Values from experiment

Experiment gives NaCu(CN)2(H2O)2 a monoclinic angle β of 103.35 °.
Experiment gives Na2CO3(H2O)10 (natron) a monoclinic angle β of 123 °.
Experiment gives Cd3V4(PO4)6 a monoclinic angle β of 115.66 °.
Experiments find that Dy5Cl11 has a monoclinic angle β of 90.23 °.
Experiments find that Mg2NiH4 (low-temperature monoclinic) has a monoclinic angle β of 93.22 °.
Experiment gives WO2 (monoclinic) a monoclinic angle β of 120.44 °.
Experiments find that KOH has a monoclinic angle β of 103.93 °.
Experiment gives Mn8Tl8Hg2(Sb21Pb2Tl)S48 (tsygankoite, monoclinic) a monoclinic angle β of 106.94 °.
Experiment gives HoRh3B2 (ErIr3B2 type) a monoclinic angle β of 91 °.
Experiment gives Cd2V2O7 a monoclinic angle β of 103.35 °.
Experiments find that Al9Fe2 (monoclinic) has a monoclinic angle β of 93.4 °.
Experiments find that BaGa2As2 (200 K) has a monoclinic angle β of 115.38 °.
Experiment gives K0.05MoO2 (polycrystal, monoclinic MoO2 type, nominal K content, oxygen-deficient (delta unspecified)) a monoclinic angle β of 120.91 °.
Experiments find that AgBi3S5 has a monoclinic angle β of 94 °.
Experiment gives S (γ, monoclinic S8) a monoclinic angle β of 112.7 °.
Experiment gives Pb2(UO2)TeO6 (markcooperite) a monoclinic angle β of 90.833 °.